Values from experiment

| compound | magnetic order, experimental |
|---|---|
| Sr2CoOsO6 (double perovskite, canted, weak ferromagnetism) | antiferromagnetic |
| TmCo12B6 | ferrimagnetic |
| PrMn2Ge2 | ferromagnetic |
| CoO (fcc) | antiferromagnetic |
| ErMo6Se8 (Chevrel phase) | antiferromagnetic |
| Dy (α') | ferromagnetic |
| LaMnO3 (A-type, ferromagnetic ab planes coupled antiferromagnetically along c) | antiferromagnetic |
| PuC (carbon-deficient monocarbide PuC1-x) | antiferromagnetic |
| Tb2PdSi3 | antiferromagnetic |
| HoRh2Ge2 | antiferromagnetic |
| NdMo6S8 (Chevrel phase, rhombohedral) | antiferromagnetic |
| EuNi2Ge2 (I4/mmm, ThCr2Si2 type) | antiferromagnetic |
| Fe2F5(H2O)7 (powder) | antiferromagnetic |
| YCo2Fe2B | ferromagnetic |
| FeVO4 | antiferromagnetic |
| KFeF3 | antiferromagnetic |
| Mn3TeO6 (R-3, Mg3TeO6 type) | antiferromagnetic |
| MnNiSi0.2Ge0.8 (powder, orthorhombic Co2P type, below 158 K; antiferromagnetic from 158 to 370 K in 6 kOe) | ferromagnetic |
| La1.96Y0.04CuO4 (powder) | antiferromagnetic |
| MnO (Fm-3m, type II, moments perpendicular to k) | antiferromagnetic |
| DyMo6S8 | antiferromagnetic |
| Nd0.5Sr0.3Na0.2MnO3 (Pnma, orthorhombic perovskite) | ferromagnetic |
| HgPdF4 (Pa-3, powder) | antiferromagnetic |
| Ni2MnGa0.6Fe0.4 (martensite) | ferromagnetic |